## YbB6 (cubic)
Lab-measured results
melting point: 2370 °C

## CaF2 (Fm-3m, fluorite)
Lab-measured results
melting point: 1402 °C

## SiF(NCO)3
Lab-measured results
melting point: -29.2 °C

## ZnZr (incongruent)
Lab-measured results
melting point: 1050 °C

## Rb9O2 (incongruent)
Lab-measured results
melting point: 40.2 °C

## BaAl4
Lab-measured results
melting point: 1090 °C

## GaPr (incongruent)
Lab-measured results
melting point: 1015 °C

## Rb2NbOCl5
Lab-measured results
melting point: 570 °C

## NaBO2(H2O)4 (incongruent)
Lab-measured results
melting point: 49 °C

## W (metal wire)
Lab-measured results
melting point: 3400 °C

## SrBr2 (α)
Lab-measured results
melting point: 660 °C

## Sr
Lab-measured results
melting point: 768 °C

## YBa2Cu3O7 (incongruent (peritectic), in air, oxygen content 7-δ)
Lab-measured results
melting point: 1020 °C

## Li2(OH)(NO3) (incongruent)
Lab-measured results
melting point: 195 °C

## Ba6Nb2O11
Lab-measured results
melting point: 1925 °C

## W2C (β)
Lab-measured results
melting point: 2857 °C

## NbB2 (P6/mmm, AlB2 type (C32))
Lab-measured results
melting point: 3050 °C

## KAlSi3O8 (potassium feldspar, monoclinic, incongruent)
Lab-measured results
melting point: 1150 °C

## Nb0.5V0.5
Lab-measured results
melting point: 1890 °C

## LaSrGaO4 (I4/mmm, K2NiF4 type)
Lab-measured results
melting point: 1520 °C

## Cs3CoCl5
Lab-measured results
melting point: 549 °C

## Al (freezing point, IPTS-68 scale)
Lab-measured results
melting point: 660.46 °C

## Tm (hexagonal)
Lab-measured results
melting point: 1545 °C

## Ca2UO4 (tetragonal, incongruent)
Lab-measured results
melting point: 1800 °C

## MoSi2 (incongruent, dissociates into Mo5Si3)
Lab-measured results
melting point: 1980 °C

## Ag8GeTe6 (incongruent, peritectic decomposition)
Lab-measured results
melting point: 645 °C

## ReCl6
Lab-measured results
melting point: 25 °C

## WF4O
Lab-measured results
melting point: 106 °C

## TiC
Lab-measured results
melting point: 3190 °C

## CS2
Lab-measured results
melting point: -110.8 °C

## K2CoCl4
Lab-measured results
melting point: 436 °C

## Au
Lab-measured results
melting point: 1066 °C